Values from experiment

In the laboratory, Xe (Fm-3m, fcc) shows a melting point of 161.4 K. According to lab measurements, CuCl2 has a melting point of 906.15 K. In the laboratory, N2 (solid, approximate normal melting point) shows a melting point of 63 K. In the laboratory, Co (γ) shows a melting point of 1768 K. In the laboratory, N2O4 (solid) shows a melting point of 263.7 K. In the laboratory, UO2 (cubic) shows a melting point of 3113 K. According to lab measurements, NiSb2 (incongruent, peritectic decomposition) has a melting point of 893 K. In the laboratory, Te3Nb2O11 shows a melting point of 1083 K. In the laboratory, CdSnAs2 shows a melting point of 869 K. According to lab measurements, LiH (7Li isotope) has a melting point of 965 K. In the laboratory, HfC (face-centered cubic, congruent maximum, at a carbon-deficient composition) shows a melting point of 4203 K. In the laboratory, RbCl (I) shows a melting point of 991 K. According to lab measurements, Ta2Be17 has a melting point of 2261 K. According to lab measurements, HfC (Fm-3m, NaCl structure) has a melting point of 4160 K. According to lab measurements, NaNO3 has a melting point of 579 K. According to lab measurements, H2 (solid, parahydrogen, at triple point) has a melting point of 13.803 K. According to lab measurements, Os has a melting point of 3270 K. In the laboratory, Mg2SiO4 (Pnma, forsterite) shows a melting point of 2171 K. According to lab measurements, Be3N2 (hexagonal) has a melting point of 2470 K. According to lab measurements, NaI has a melting point of 934 K. According to lab measurements, NaCl (rock salt) has a melting point of 1086 K. According to lab measurements, GaAs (cubic) has a melting point of 1511 K. According to lab measurements, Tm (hcp) has a melting point of 1841 K. According to lab measurements, Te (trigonal) has a melting point of 722.66 K.